## FeAl2O4 (Fd-3m, spinel, displacement [001], along [110])
Experimental results
transverse speed of sound: 5.585 km/s

## ZnF2 (P42/mnm, rutile, isotropic Hill average from single-crystal elastic constants, 296 K)
Experimental results
transverse speed of sound: 2.82 km/s

## TiO2 (P42/mnm, rutile, along c)
Experimental results
transverse speed of sound: 5.404 km/s

## CaWO4 (tetragonal, Hill average of single-crystal elastic constants, 293 K)
Experimental results
transverse speed of sound: 2.466 km/s

## MoS2 (molybdenite)
Experimental results
transverse speed of sound: 1.85 km/s

## Pt60Ni15P25 (amorphous, 298 K)
Experimental results
transverse speed of sound: 1.467 km/s

## TlSr2PrCu2O7 (ceramic, 1212, corrected for porosity, at 10 MHz, minor 1201 phase present, 80 K)
Experimental results
transverse speed of sound: 2.03 km/s

## KNiF3 (Pm-3m, cubic perovskite, isotropic Hill average of measured single-crystal elastic constants, 298 K)
Experimental results
transverse speed of sound: 3.382 km/s